Laboratory data

When HfC (congruent maximum, at carbon fraction 0.485) is measured, the melting point is 4200 K. Researchers measured MgBr2(H2O)6 and found that its melting point is 445.4 K. When Cr is measured, the melting point is 2194 K. Researchers measured PbSO4 (C, I) and found that its melting point is 1360 K. Researchers measured Cr and found that its melting point is 2200 K. Researchers measured GeI4 and found that its melting point is 417 K. Researchers measured Fe (δ) and found that its melting point is 1803 K. When K (Im-3m, bcc) is measured, the melting point is 336.1 K.